| composition | standard entropy [J/(mol K)], measured |
|---|---|
| Fe3P (tetragonal, 298 K) | 102 |
| V (298 K) | 29 |
| CaHPO4(H2O)2 (monoclinic) | 189 |
| Al6Si2O13 (298 K) | 275 |
| CaCO3 (Pnma, aragonite, 298 K) | 89 |
| SbI3 (hexagonal, 298 K) | 216 |
| ZnSe (α, 298.15 K) | 74 |
| TiBr4 (298 K) | 244 |